PbCrO4 exhibits a band gap of approximately 2.3 eV.

CuPbAsS3 possesses a band gap of 1.33 eV.